| composition | density [g/cm³], lab-measured |
|---|---|
| B (II-tetragonal) | 2.4 |
| MgF2 | 3.2 |